Laboratory data

compound, source, heat capacity [J/(mol K)]
"Cr (Im-3m, A2)", measured, 23.22
"Na3AlF6 (cryolite, 289 to 328 K)", measured, 222
"Pb (mean over 0 to 100 C, 273 to 373 K)", measured, 26.9
"Cu2O (cuprite, 298 K)", measured, 63.6